Task: give the experimental result for Cu2O (film, approximate, sputtered film, optical absorption).
Answer: optical gap 2.0 eV